When Bi2Te3 (for Ag, in the basal plane) is measured, the activation energy of diffusion is 0.42 eV. Researchers measured InAs (for As, 1013 to 1173 K) and found that its activation energy of diffusion is 4.45 eV. Researchers measured Ge (for P, 873 to 1173 K) and found that its activation energy of diffusion is 2.5 eV. Researchers measured Si (interstitial Fe, literature value, unstressed, for Fe) and found that its activation energy of diffusion is 0.67 eV. Researchers measured Ge (for B, 873 to 1123 K) and found that its activation energy of diffusion is 4.6 eV. Researchers measured Si0.76Ge0.24 (film, relaxed MBE layer, for B, 1073 to 1198 K) and found that its activation energy of diffusion is 3.18 eV. Researchers measured Mg (P63/mmc, hcp, interdiffusion, for Al) and found that its activation energy of diffusion is 1.4868 eV. Researchers measured TiAl (γ, for Al) and found that its activation energy of diffusion is 3.71 eV. Researchers measured Cu (fcc, overall Arrhenius fit, for Cu) and found that its activation energy of diffusion is 2.19 eV. When Si (for P, 1223 to 1508 K) is measured, the activation energy of diffusion is 3.69 eV. Researchers measured Mg2SiO4 (olivine, for Ni, 1422 to 1507 K) and found that its activation energy of diffusion is 2 eV. When MgO (for Y, 1713 to 2033 K) is measured, the activation energy of diffusion is 3.1 eV. When InAs (surface erosion, for Te) is measured, the activation energy of diffusion is 1.28 eV. When As40S60 (amorphous, film, thermal diffusion from 17-20 nm Ag layer, for Ag, 393 to 448 K) is measured, the activation energy of diffusion is 1.55 eV. When Al2O3 (for O, 1873 to 2053 K) is measured, the activation energy of diffusion is 6.6 eV. When NbC0.87 (for Nb, 2373 to 2673 K) is measured, the activation energy of diffusion is 6.1 eV.